Laboratory data

formula, source, shear modulus [GPa]
"Mg (hexagonal, along 44.5 deg from c)", measured, 18.03
Fe, measured, 83.8